Measured properties

formula	band gap (lab-measured) [eV]
SiC	3.2
I2 (orthorhombic, approximate value)	1.3
C (diamond, approximate, 300 K)	5.4
FeSi2 (β)	0.8